Reported measurements

formula & method & saturation magnetisation [T] \\
\hline
CoFe2O4 (spinel, 300 K) & experiment & 0.5 \\
CuFe2O4 (inverse spinel, 298 K) & experiment & 0.2 \\
Fe80B20 (amorphous, 290 K) & experiment & 1.6 \\
Y2.55Gd0.45Fe3.9Ga1.1O12 (Ia-3d, film, garnet, 298 K) & experiment & 0.013 \\